{"formula": "Cu2O (Pn-3m, cuprite, approximate, 300 K)", "source": "measured", "electron affinity [eV]": 3.1}
{"formula": "Xe (Fm-3m, fcc)", "source": "measured", "electron affinity [eV]": 0.5}